Reported measurements

[measured] Ag0.0384TaS2 (apparent (chemical) diffusion, intercalated Ag, for Ag, 321 to 365 K): activation energy of diffusion = 48.2 kJ/mol
[measured] Ta (Im-3m, bcc, for Ta): activation energy of diffusion = 425 kJ/mol
[measured] Si (for B): activation energy of diffusion = 333 kJ/mol
[measured] U (polycrystal, for U, 1073 to 1313 K): activation energy of diffusion = 115.1 kJ/mol
[measured] W (for H, 1103 to 2493 K): activation energy of diffusion = 37.68 kJ/mol
[measured] Cu (for Tl, 1058 to 1269 K): activation energy of diffusion = 181.3 kJ/mol
[measured] Ag2S (for Ag, 453 to 553 K): activation energy of diffusion = 14.4 kJ/mol
[measured] Au (for Co, 1030 to 1335 K): activation energy of diffusion = 185 kJ/mol
[measured] La0.9Sr0.1FeO3 (chemical diffusion, oxygen-deficient (3-x), for O): activation energy of diffusion = 82 kJ/mol
[measured] Ti (beta, for N, 1603 to 1853 K): activation energy of diffusion = 101 kJ/mol
[measured] BeO (for Be, 1373 to 2073 K): activation energy of diffusion = 263.8 kJ/mol
[measured] Fe0.905O (52.5 at% O, for Fe, 973 to 1373 K): activation energy of diffusion = 127 kJ/mol
[measured] Mg0.88Fe0.12SiO3 (orthopyroxene, Mg tracer self-diffusion, probably extrinsic, for Mg, along [100]): activation energy of diffusion = 360 kJ/mol
[measured] Fe (α, interstitial, for C): activation energy of diffusion = 75 kJ/mol
[measured] Li (bcc, second term of two-exponential fit, for Li): activation energy of diffusion = 76.2 kJ/mol
[measured] CaAl2Si2O8 (anorthite, diffusion of water, for H2O): activation energy of diffusion = 110 kJ/mol